Experimental results

MnO (rhombohedral) by measurement -> magnetic order antiferromagnetic
SmMn2Ge2 (I4/mmm, ThCr2Si2 type, re-entrant below 100 K, antiferromagnetic 100 to 150 K) by measurement -> magnetic order ferromagnetic
EuO (slightly off-stoichiometric) by measurement -> magnetic order ferromagnetic
CrPS4 (A-type) by measurement -> magnetic order antiferromagnetic
FeOOH (powder, δ, 4 K) by measurement -> magnetic order ferrimagnetic
USbTe (P4/nmm, ZrSiS type) by measurement -> magnetic order ferromagnetic
Fe2O3 (R-3c, hematite (α), canted, weak parasitic ferromagnetism) by measurement -> magnetic order antiferromagnetic
DyRh4B4 (ferromagnetic but complex) by measurement -> magnetic order ferromagnetic
Eu0.75Ca0.25Fe2As2 (I4/mmm, ThCr2Si2 type, Eu2+ moments, for Eu) by measurement -> magnetic order antiferromagnetic
VSe by measurement -> magnetic order antiferromagnetic
NaOsO3 (G-type) by measurement -> magnetic order antiferromagnetic
MnO (Type II fcc antiferromagnetic structure) by measurement -> magnetic order antiferromagnetic
Y(Co0.83Al0.17)2 by measurement -> magnetic order ferromagnetic
MnSe2 (Pa-3, cubic) by measurement -> magnetic order antiferromagnetic
Sr2.5Ca11.5Cu24O41 (chain Cu spins) by measurement -> magnetic order antiferromagnetic
La0.5Ca0.3MnO3 (polycrystal, La-deficient, nominal composition) by measurement -> magnetic order ferromagnetic
Cs2CrCl4 by measurement -> magnetic order ferromagnetic
EuTe (AF-II, two-sublattice spin superstructure along [111]) by measurement -> magnetic order antiferromagnetic
PbMn0.67W0.33O3 (monoclinic perovskite) by measurement -> magnetic order antiferromagnetic
MnCo0.96Zr0.04Ge (P63/mmc, hexagonal Ni2In-type, noncollinear) by measurement -> magnetic order ferromagnetic
Nd0.5Sr0.5MnO3 (CE-type, charge/orbital ordered) by measurement -> magnetic order antiferromagnetic
Cu3Co2SbO6 (delafossite-related, zigzag order) by measurement -> magnetic order antiferromagnetic
Lu3Fe5O12 (garnet) by measurement -> magnetic order ferrimagnetic
NdTi2Al20 (Fd-3m, CeCr2Al20 type) by measurement -> magnetic order antiferromagnetic
SmCu3Fe4O12 (perovskite) by measurement -> magnetic order antiferromagnetic
Fe3O4 (magnetite, 300 K) by measurement -> magnetic order ferrimagnetic
CeCu2Si2 (A-type, slightly Cu-deficient; incommensurate spin-density wave) by measurement -> magnetic order antiferromagnetic
EuTiO3 (Pm-3m, cubic perovskite, G-type) by measurement -> magnetic order antiferromagnetic
CrO2 by measurement -> magnetic order ferromagnetic
MnTe0.25Se0.75 (Fm-3m, NaCl type) by measurement -> magnetic order antiferromagnetic
KFeCl3 (Pnma, orthorhombic, collinear) by measurement -> magnetic order antiferromagnetic
Rb2CuCl4(H2O)2 (tetragonal) by measurement -> magnetic order ferromagnetic